Measured properties

## Pb3Mn(AsO3)2(AsO2(OH)) (at 589 nm, trigonite, middle principal value)
Experimental results
refractive index: 2.1

## SiO2 (amorphous, film, at 1550 nm, approximate)
Experimental results
refractive index: 1.45

## Au (film, at 650 nm)
Experimental results
refractive index: 0.142

## MnZn2(OH)2SiO4 (P21/c, at 589 nm, hodgkinsonite, least principal value)
Experimental results
refractive index: 1.72

## LiB3O5 (at 532 nm, middle principal value, 293 K)
Experimental results
refractive index: 1.607

## Na2Mg(SO4)2(H2O)4 (at 589 nm, astrakhanite, middle principal value)
Experimental results
refractive index: 1.486

## RbH2PO4 (at 435.8 nm, along c, 298 K)
Experimental results
refractive index: 1.4857

## Ti (at 488 nm)
Experimental results
refractive index: 2.36

## Ca4B10O19(H2O)7 (at 589 nm, priceite, natural, Oregon, greatest principal value)
Experimental results
refractive index: 1.594

## Na12K68Ca41(Al162Si500O1344)(H2O)705 (Im-3m, at 589 nm, paulingite, natural, Riggins, minor Ba)
Experimental results
refractive index: 1.48

## KH2PO4 (tetragonal, anisotropic crystal)
Experimental results
refractive index: 1.5095

## Na5Al3F14 (at 589 nm, chiolite, least principal value)
Experimental results
refractive index: 1.342

## SiO2 (at 1e+06 nm, quartz, millimetre-wave, fitted over 210-370 GHz, Z-cut, in the basal plane)
Experimental results
refractive index: 2.107

## CaFeSi2O6 (at 589 nm, hedenbergite)
Experimental results
refractive index: 1.7265

## ZnSe (at 656 nm)
Experimental results
refractive index: 2.576

## LiAlSiO4(H2O)2 (at 589 nm, middle principal value)
Experimental results
refractive index: 1.53